Reported measurements

compound	Curie-Weiss temperature (measured) [K]
CsO3 (RbO3 type, Curie-Weiss above 50 K)	-10
FeO (face-centred cubic)	-570